Values from experiment

When Mn3Al2Si3O12 (Ia-3d, spessartite, garnet, 95 mol% spessartite, 298 K) is measured, the elastic constant C11 is 309.5 GPa.

Researchers measured CaMgSi2O6 (diopside, 298 K) and found that its elastic constant C11 is 223 GPa.

When Mg3Al2Si3O12 (Ia-3d, pyrope, garnet, 298 K) is measured, the elastic constant C11 is 295 GPa.

When C (fcc-based) is measured, the elastic constant C11 is 1076 GPa.

Researchers measured MnO (Fm-3m, manganosite, 298 K) and found that its elastic constant C11 is 227 GPa.

When InSb (300 K) is measured, the elastic constant C11 is 66.69 GPa.

When NH4Cl (Pm-3m, CsCl type, hypersonic, about 18 GHz, 300 K) is measured, the elastic constant C11 is 39.18 GPa.

Researchers measured Au (75 K) and found that its elastic constant C11 is 200.3 GPa.

Researchers measured CdTe (F-43m, zinc blende, 298 K) and found that its elastic constant C11 is 53.8 GPa.

Researchers measured Al and found that its elastic constant C11 is 106.6 GPa.

Researchers measured (ZrO2)0.8448(Y2O3)0.1552 (cubic, 473 K) and found that its elastic constant C11 is 389.8 GPa.

When NH4H2PO4 (tetragonal (-42m)) is measured, the elastic constant C11 is 67.6 GPa.